Measured properties

| compound | standard entropy [J/(mol K)], experimental |
|---|---|
| Eu(OH)3 (crystalline, 298.15 K) | 119.9 |
| CdSO4(H2O)2.67 (298 K) | 242.3 |
| BiNb5O14 (298.15 K) | 397.2 |
| TiO2 (298 K) | 50.62 |
| CaHfO3 (298 K) | 100.5 |
| SrH2 (orthorhombic) | 52 |
| VCl3 (trigonal) | 131 |
| TiS2 (A (low-temperature solid), 298 K) | 78.37 |
| Ca (α, cubic) | 42 |
| CaCl2(H2O)6 (trigonal) | 285 |
| FeS2 (Pnnm, marcasite, 298.15 K) | 53.89 |
| BiAsO4 (298.15 K) | 168.07 |
| Na2SiO3 (298 K) | 113.76 |
| CaFe(SiO3)2 (hedenbergite, 298.15 K) | 170.29 |
| U3Si2 (tetragonal) | 197 |
| Dy (P63/mmc, hcp, 298 K) | 75.6 |